Measured properties

Q: What Knoop hardness has been measured for (ZnS)0.931(CuAlS2)0.069 (F-43m, zincblende)?
A: 275 kgf/mm².

Q: What Knoop hardness has been measured for BP (F-43m, sphalerite)?
A: 3200 kgf/mm².